Experimental results

- MoI2 (298 K): density (experimental) 5.278 g/cm³
- GdAl4: density (experimental) 4.568 g/cm³